Laboratory data

| formula | electron–phonon coupling constant, lab-measured |
|---|---|
| Nb3Ga | 1.7 |
| Ta0.17Nb0.33Hf0.17Zr0.17Ti0.17 (assuming Coulomb pseudopotential 0.13, McMillan) | 0.9 |
| In | 0.81 |
| Mo6Se4S4 | 0.6 |
| V3Ge | 0.7 |
| Pb0.95In0.05 (film, tunnelling, 1.17 K) | 1.6 |
| Nb3Ge (Pm-3n, A15, approximate, from Tc and Debye temperature, Rowell's form for strong coupling, McMillan) | 1.7 |
| Cd (empirical, from tunnelling, Tc and specific heat) | 0.4 |
| Ag0.305Zn0.695 | 0.32 |
| Nb0.75Zr0.25 (tunnelling) | 1.3 |
| Lu1.2Mo6Se8 (R-3, Chevrel phase) | 0.77 |
| Cu (average over Fermi surface) | 0.13 |
| Be (McMillan) | 0.23 |
| Y (α) | 0.3 |
| Zn (from Tc and Debye temperature, mu* = 0.1, McMillan) | 0.38 |
| Tl (tunnelling) | 0.8 |
| Ga (α, from measured Tc with mu* = 0.13, McMillan) | 0.4 |
| Pb (empirical value) | 1.6 |